According to lab measurements, Al2SiO5 (Pnnm, andalusite, printed as specific gravity) has a density of 3.16 g/cm³.